{"formula": "Cu (film, at 450 nm, vacuum-deposited thin film)", "source": "measured", "extinction coefficient": 2.2}